Laboratory data

As measured, Gd2O3 (293 to 1273 K) is found to have a linear thermal expansion coefficient of 10.5 10⁻⁶/K.